Experimental results

As measured, IrSiZr (C37 (Co2Si type)) is found to have a superconducting temperature of 2.04 K.
As measured, LiTi2O4 (Fd-3m, spinel, arc-melted multiphase sample) is found to have a superconducting temperature of 11 K.
As measured, Tl2Ba2Ca0.8Y0.2Cu1.96Co0.04O8 (ceramic, Tl-2212, nominal cations) is found to have a superconducting temperature of 68 K.
As measured, ErRh1.1Sn3.6 is found to have a superconducting temperature of 1.36 K.
Zn (rounded value at zero pressure) was studied experimentally, and its superconducting temperature equals 0.9 K.
As measured, YBa2Cu3O7 (film, zero resistance, approximate, mainly c-axis oriented CVD film) is found to have a superconducting temperature of 90 K.
(La0.925Sr0.075)2Cu0.95Sn0.05O4 was studied experimentally, and its superconducting temperature equals 30 K.
As measured, TlBaSrCaCu2O7 (1212, oxygen content nominal) is found to have a superconducting temperature of 94 K.
YBa2Cu3O7 (film, zero resistance, 56 nm c-axis film on YSZ) was studied experimentally, and its superconducting temperature equals 86 K.
As measured, C4RbHg (stage-1 graphite intercalation compound) is found to have a superconducting temperature of 0.99 K.
As measured, Sr0.5Sm0.5FFeAs (P4/nmm, ZrCuSiAs type, approximate) is found to have a superconducting temperature of 56 K.
As measured, C9.4K (HOPG-based intercalation compound) is found to have a superconducting temperature of 0.147 K.
As measured, Nb3Si (Pm-3n, A15) is found to have a superconducting temperature of 19 K.
As measured, V79Sn21 (Pm-3n, A15, composition approximate) is found to have a superconducting temperature of 3.8 K.
Tl0.5Pb0.5Sr2CuO5 (nominal oxygen content) was studied experimentally, and its superconducting temperature equals 20 K.
As measured, HgBa2Ca2Cu3O8 (nominal formula, oxygen content variable) is found to have a superconducting temperature of 135 K.